K2Cr3As3 is a metal, with no band gap.

Cr2N is a metal, with no band gap.